Values from experiment

ErCo4B4 by measurement -> Néel temperature 0.32 K
SmGa2 (P6/mmm, AlB2 type) by measurement -> Néel temperature 20 K
Fe0.32NbS2 (P6322, stripe phase) by measurement -> Néel temperature 34 K
Ho (P63/mmc, hcp, approximate, onset of spiral antiferromagnetic state) by measurement -> Néel temperature 131 K
Cr1.95Fe0.05Al by measurement -> Néel temperature 603 K
PrCrO3 by measurement -> Néel temperature 238.7 K
NdMo6S8 (Chevrel phase) by measurement -> Néel temperature 0.3 K
CeMg3 (Fm-3m, BiF3 type) by measurement -> Néel temperature 3.5 K
Fe2SiO4 (Fd-3m, γ, spinel) by measurement -> Néel temperature 12 K
RbMnF3 by measurement -> Néel temperature 83.043 K
Mn0.76Pd0.24 (γ (fcc-type disordered alloy), approximate value) by measurement -> Néel temperature 250 K
YCrO3 (canted, weak ferromagnetism along c) by measurement -> Néel temperature 141 K
EuFeO3 (orthoferrite) by measurement -> Néel temperature 662 K
MnAu2 (helimagnetic, weak applied field) by measurement -> Néel temperature 365 K
KCoF3 by measurement -> Néel temperature 109 K
MnO2 by measurement -> Néel temperature 93 K
(V0.96Cr0.04)2O3 (transition to paramagnetic semiconductor) by measurement -> Néel temperature 180 K
RbMnF3 (cubic perovskite) by measurement -> Néel temperature 82 K
Mn3GaN0.5 (perovskite, on heating, first-order transition) by measurement -> Néel temperature 544 K